PuGa₃ is a metallic conductor, and has no band gap. The conduction band of zinc gallium telluride lies approximately 1.35 eV above its valence band.